Measured properties

CuInSe2 (film, solar cell absorber layer) by measurement -> band gap 1.0 eV
InP (direct, 300 K) by measurement -> band gap 1.35 eV
AgGaSe2 (I-42d, chalcopyrite, direct, 298 K) by measurement -> band gap 1.8 eV
CuInS2 (I-42d, film, chalcopyrite, direct, approximate) by measurement -> band gap 1.5 eV
PbSe (Fm-3m, rock salt, low (cryogenic) temperature) by measurement -> band gap 0.17 eV
Ag2SnSe3 (photoelectric gap, photoconductivity, 293 K) by measurement -> band gap 0.81 eV
GaP (indirect, 0 K) by measurement -> band gap 2.34 eV
GaN (P63mc, film, wurtzite, low temperature (9-50 K), A valence band, undoped insulating epilayer on sapphire, photoluminescence) by measurement -> band gap 3.5 eV